Values from experiment

## B2O3 (amorphous, glass, 0.01 mol% Na2O, 293 to 323 K)
Experimental results
linear thermal expansion coefficient: 15 10⁻⁶/K

## LiIO3 (α, along c, 295 K)
Experimental results
linear thermal expansion coefficient: 46 10⁻⁶/K

## TiO2 (along a, 299 to 728 K)
Experimental results
linear thermal expansion coefficient: 8.2 10⁻⁶/K

## LiAlSi4O10 (ceramic, beta-spodumene solid solution, synthetic, Li2O:Al2O3:SiO2 1:1:8)
Experimental results
linear thermal expansion coefficient: 0.3 10⁻⁶/K

## Al2O3 (α, mean up to 1000 C)
Experimental results
linear thermal expansion coefficient: 7.5 10⁻⁶/K

## Ti (293 to 473 K)
Experimental results
linear thermal expansion coefficient: 8.8 10⁻⁶/K

## Lu2O3 (approximate, one value for several rare-earth oxides, 933 to 1803 K)
Experimental results
linear thermal expansion coefficient: 9.4 10⁻⁶/K

## ZnO (in the basal plane, 313 K)
Experimental results
linear thermal expansion coefficient: 5.4 10⁻⁶/K

## Mn (β, 998 to 1273 K)
Experimental results
linear thermal expansion coefficient: 43 10⁻⁶/K

## Be (polycrystal, c.p.h., 100 K)
Experimental results
linear thermal expansion coefficient: 1.3 10⁻⁶/K

## CaMg(CO3)2 (R-3, dolomite, along a, 300 K)
Experimental results
linear thermal expansion coefficient: 3.2 10⁻⁶/K

## Al5BO9 (ceramic, 99% dense)
Experimental results
linear thermal expansion coefficient: 6 10⁻⁶/K

## V1.94Cr0.06O3 (along a)
Experimental results
linear thermal expansion coefficient: 10 10⁻⁶/K

## Ni (298 to 1173 K)
Experimental results
linear thermal expansion coefficient: 16 10⁻⁶/K

## SiC (ceramic)
Experimental results
linear thermal expansion coefficient: 4.3 10⁻⁶/K

## Na2CaSiO4 (cubic, 298 K)
Experimental results
linear thermal expansion coefficient: 12 10⁻⁶/K